Experimental results

| formula | density [g/cm³], measured |
|---|---|
| CoSO4(H2O)7 | 1.9 |
| NaBF4 (ferruccite, calculated from X-ray cell) | 2.5 |